Experimental results

Experiments find that I (orthorhombic, 333 K) has a density of 4.886 g/cm³.
Experiment gives WCl5 (288 to 298 K) a density of 3.87 g/cm³.
Experiment gives W (fiber or wire, from specific gravity) a density of 19.3 g/cm³.
Experiment gives CrP (theoretical density) a density of 5.49 g/cm³.
Experiments find that H2O (ice I, 243 K) has a density of 0.917 g/cm³.
Experiment gives U0.8Pu0.2N (Fm-3m, NaCl type, theoretical density) a density of 14.32 g/cm³.
Experiments find that Pb2O3 (298 K) has a density of 10.05 g/cm³.
Experiment gives Li4Ti5O12 (Fd-3m, spinel) a density of 3.41 g/cm³.